Experimental results

compound, source, Curie temperature [K]
Mn4N0.79 (ε), experimental, 774
"Cd0.93Cu0.07Cr2Se4 (in 0.9 kOe field, extrapolated from steepest part of magnetization curve)", experimental, 138.8
Fe0.512Ni0.488, experimental, 753
"Bi2NiMnO6 (film, epitaxial film, possibly strain-affected)", experimental, 140
Ni (dilute Fe impurity as Mossbauer probe), experimental, 629.4
"RhNiMnSn (Fm-3m, L2_1 Heusler)", experimental, 327
Na2NiCrF7 (weberite type), experimental, 4
"CoFe2O4 (Fd-3m, spinel, approximate)", experimental, 793
Fe4(Fe(CN)6)3(H2O)14 (Prussian blue), experimental, 5.5
"MnAs (P63/mmc, first-order transition)", experimental, 313
Cu(NH4)2Cl4(H2O)2, experimental, 0.7
"Au4Mn (I4/m, Ni4Mo type (ordered))", experimental, 370
Ni2MnSn, experimental, 342
"UNi2 (P63/mmc, polycrystal, C14 Laves)", experimental, 30
"TmCuSi (P63/mmc, Ni2In type)", experimental, 9
LuFe2O4, experimental, 240
"La1.2Sr1.5Ca0.3Mn1.99Cu0.01O7 (I4/mmm, ceramic, Sr3Ti2O7 type, approximate, 3D ordering; in-plane ferromagnetic ordering already below about 270 K)", experimental, 45
LaFe10.5Si2.5, experimental, 262
"Gd3Fe5O12 (Ia-3d, garnet)", experimental, 563
Y2.5Ca0.5Fe4.5Ge0.5O12, experimental, 478
Nd3Co6Ni7B2, experimental, 308
La0.5Ca0.5MnO3 (approximate; ferromagnetic phase above the antiferromagnetic transition), experimental, 260
"DyAl2 (Fd-3m, cubic Laves (MgCu2 type))", experimental, 63.3
"La(Fe0.92Co0.08)11.83Al1.17 (Fm-3c, NaZn13 type)", experimental, 303
EuFe4Sb12 (filled skutterudite), experimental, 82
Mn1.01Bi0.50Sb1.53Te3.95 (EDS composition), experimental, 26
TiBe1.7Cu0.3, experimental, 11
Co17Yb2, experimental, 1180
"SmCo10SiC0.5 (I41/amd, BaCd11 type)", experimental, 670
Sm6Mn23, experimental, 439
"BiCu3Cr4O12 (A-site-ordered perovskite, approximate; ferrimagnetic, with monoclinic structural distortion)", experimental, 190
TbGa, experimental, 158